Measured properties

In the laboratory, Ce2O2S (hexagonal, 298 K) shows a formation enthalpy of -1696.6 kJ/mol.

According to lab measurements, RuS2 has a formation enthalpy of -201 kJ/mol.

In the laboratory, DyBr3 (298 K) shows a formation enthalpy of -836.2 kJ/mol.

In the laboratory, FeS (pyrrhotite, 298 K) shows a formation enthalpy of -100.4 kJ/mol.

In the laboratory, BN (298 K) shows a formation enthalpy of -252.4 kJ/mol.

According to lab measurements, K2ReBr6 (298 K) has a formation enthalpy of -1036 kJ/mol.

In the laboratory, Ti4O7 (298 K) shows a formation enthalpy of -3389.6 kJ/mol.

In the laboratory, Ge3N4 (298 K) shows a formation enthalpy of -65.3 kJ/mol.

In the laboratory, TiF3 (298 K) shows a formation enthalpy of -1412.1 kJ/mol.

In the laboratory, Hg2F2 (298 K) shows a formation enthalpy of -485 kJ/mol.

In the laboratory, TbO2 (Fm-3m, fluorite) shows a formation enthalpy of -972 kJ/mol.

According to lab measurements, SiO2 (c II, crystalline form stable below 848 K, 298.15 K) has a formation enthalpy of -910.7 kJ/mol.

In the laboratory, TaN (hexagonal, 298 K) shows a formation enthalpy of -252.3 kJ/mol.

In the laboratory, C (diamond, 298 K) shows a formation enthalpy of 1.88 kJ/mol.

According to lab measurements, VSi2 (298 K) has a formation enthalpy of -125.52 kJ/mol.

According to lab measurements, Na2SeO4 (critically evaluated selected value, 298.15 K) has a formation enthalpy of -1076.5 kJ/mol.

According to lab measurements, Na0.74K0.26AlSi2.20O6.40(H2O)2.39 (merlinoite, 298.15 K) has a formation enthalpy of -3896.7 kJ/mol.

According to lab measurements, NH4SCN (298.15 K) has a formation enthalpy of -78.66 kJ/mol.

In the laboratory, CuCl (298.15 K) shows a formation enthalpy of -134 kJ/mol.

In the laboratory, Fe3Si4O10(OH)2 (Fe-talc, 298 K) shows a formation enthalpy of -4799 kJ/mol.

In the laboratory, UO3 (amorphous, 298.15 K) shows a formation enthalpy of -1207.9 kJ/mol.

According to lab measurements, Mg2Sn has a formation enthalpy of -76.57 kJ/mol.

According to lab measurements, GaS (298 K) has a formation enthalpy of -209.2 kJ/mol.

According to lab measurements, NaF (298 K) has a formation enthalpy of -574 kJ/mol.